Laboratory data

Task: give the experimental result for KNaThF6 (P-3, for Th-F).
Answer: bond length 2.3 Å

Task: give the experimental result for TmP5O14 (C2/c, monoclinic II, mean over coordination polyhedron, for Tm-O).
Answer: bond length 2.3 Å

Q: What bond length has been measured for VOSO4(H2O)5 (P21/c, short vanadyl V=O bond, for V-O)?
A: 1.6 Å.

Q: What bond length has been measured for Mg2SiO4 (wadsleyite, average over octahedral sites, for Mg-O)?
A: 2.1 Å.

Q: What bond length has been measured for CaNiSi2O6 (clinopyroxene, mean of six, M1 site, for Ni-O)?
A: 2.1 Å.

Q: What bond length has been measured for Se (P21/c, β monoclinic (Se8 rings), average, for Se-Se)?
A: 2.3 Å.

Task: give the experimental result for MnU6 (tI28, for Mn-U).
Answer: bond length 2.8 Å

Q: What bond length has been measured for RbGe2In0.5As3.5 (As(3)-As(4) chain, sites partly Ge, for As-As)?
A: 2.5 Å.

Task: give the experimental result for Y (Im-3m, β, bcc (A2), high-temperature phase, stable above 1752 K, for Y-Y).
Answer: bond length 3.6 Å

Task: give the experimental result for LaB4 (P4/mbm, UB4 type, B(2)-B(2)', boron pair in 7-ring, for B-B).
Answer: bond length 1.8 Å

Task: give the experimental result for BeS (four-coordinate structure, for Be-S).
Answer: bond length 2.1 Å

Q: What bond length has been measured for CaBr2 (rutile type, the four equal bonds of the octahedron, for Ca-Br)?
A: 2.9 Å.

Q: What bond length has been measured for Ba0.5La0.5FeO2.995 (Pm-3m, cubic perovskite, A site shared by Ba and La, for Ba-O)?
A: 2.8 Å.

Task: give the experimental result for MnS2 (Pa-3, pyrite structure, for Mn-S).
Answer: bond length 2.6 Å

Task: give the experimental result for CuI (tetrahedral structure, zinc blende or wurtzite, for Cu-I).
Answer: bond length 2.6 Å

Task: give the experimental result for GaN (P63mc, wurtzite, three basal bonds, for Ga-N).
Answer: bond length 1.9 Å

Q: What bond length has been measured for RhAs3 (Im-3, skutterudite, for Rh-As, 298 K)?
A: 2.4 Å.

Q: What bond length has been measured for TiO2 (anatase, for Ti-O)?
A: 1.9 Å.

Q: What bond length has been measured for Xe (solid, for Xe-Xe)?
A: 4.3 Å.

Q: What bond length has been measured for Al (fcc, for Al-Al, 293 K)?
A: 2.9 Å.

Q: What bond length has been measured for N2H6SO4 (P212121, weighted average of X-ray and neutron, for N-N)?
A: 1.4 Å.

Task: give the experimental result for Tb (for Tb-Tb, 298 K).
Answer: bond length 3.5 Å

Q: What bond length has been measured for SiO2 (amorphous, approximate, for Si-O)?
A: 1.6 Å.

Task: give the experimental result for ZnF2(Pb5(CrO4)3SiO4)2 (P-1, hemihedrite, shortest at Pb(1), to O(13), for Pb-O).
Answer: bond length 2.3 Å